Laboratory data

According to lab measurements, BaF2 (wavelength not stated; infrared window material) has a refractive index of 1.46.
In the laboratory, ZnS (film, at 589 nm, 298 K) shows a refractive index of 2.3.
In the laboratory, Mg(AlO2)2 (at 589 nm) shows a refractive index of 1.722.
According to lab measurements, Cs3Sb (at 1064 nm) has a refractive index of 3.61.
In the laboratory, CuPbSO4(OH)2 (at 589 nm, middle principal value) shows a refractive index of 1.838.
According to lab measurements, Fe(SO4)(OH)(H2O)3 (at 589 nm, amarantite, greatest principal value) has a refractive index of 1.621.
According to lab measurements, GaAs (at 488 nm) has a refractive index of 4.392.
In the laboratory, CaMgSiO4 (Pnma, at 589 nm, monticellite, middle principal value) shows a refractive index of 1.646.
According to lab measurements, SiO2 (amorphous, at 3000 nm, fused silica) has a refractive index of 1.4185.
In the laboratory, LiF (at 1500 nm) shows a refractive index of 1.38.
According to lab measurements, CaF2 (at 190 nm, 293 K) has a refractive index of 1.505.
According to lab measurements, TlIO3 (at 1064 nm, along c, 298 K) has a refractive index of 1.81.
In the laboratory, SiO2 (at 589 nm, low cristobalite, mean of principal indices) shows a refractive index of 1.486.
In the laboratory, MgO (at 589 nm, periclase) shows a refractive index of 1.73.
According to lab measurements, CsI (at 420 nm, Na-doped scintillator) has a refractive index of 1.84.
In the laboratory, Tl2SeO4 (at 589 nm, greatest principal value) shows a refractive index of 1.964.
According to lab measurements, BaTiSi3O9 (at 589 nm, benitoite, along c) has a refractive index of 1.8.
In the laboratory, SrSe (at 656 nm) shows a refractive index of 2.19.
In the laboratory, Pb (at 589 nm, cubic, 298 K) shows a refractive index of 2.01.
In the laboratory, Al2SiO4F2 (at 589.3 nm, topaz, least principal value) shows a refractive index of 1.6155.
According to lab measurements, Y3Al5O12 (Ia-3d, garnet) has a refractive index of 1.816.
In the laboratory, SiO2 (infrared) shows a refractive index of 1.44.
In the laboratory, KCo(NH3)2(NO2)4 (middle principal value) shows a refractive index of 1.715.
In the laboratory, SiO2 (quartz, typical value, in the basal plane) shows a refractive index of 1.54.